compound	elastic constant C66 (experimental) [GPa]
Al2SiO5 (andalusite)	112
GeO2 (P42/mnm, rutile structure, 298 K)	258
Li2B4O7 (298 K)	48
Al2O3 (R-3c, sapphire)	168
LiCsSO4 (Pcmn axis setting, 298 K)	17
Mg	17
KH2PO4 (tetragonal, 298 K)	6.4
CaMoO4 (tetragonal 4/m)	45
SiO2 (β-quartz, 873 K)	50
CdSe (298 K)	14
LiNbO3 (constant electric field)	73